Reported measurements

Measurements on Cu (293 K) yield a resistivity of 1.67 μΩ cm.

Measurements on FeB (293 K) yield a resistivity of 80 μΩ cm.

By experiment, one obtains for Sn (printed as electrical conductivity, 293 K) a resistivity of 11.5 μΩ cm.

By experiment, one obtains for Pr (residual resistivity subtracted, 150 K) a resistivity of 46 μΩ cm.